Laboratory data

## Ca9.9Mg0.8(SiO4)3.4(AlO4)0.6O1.9Cl (I-42m, alinite)
Measured results
density: 3010 kg/m³

## Ne (solid, solid cryogen)
Measured results
density: 1490 kg/m³

## Y2O3 (300 K)
Measured results
density: 5061 kg/m³

## PbZr0.52Ti0.48O3 (film)
Measured results
density: 7750 kg/m³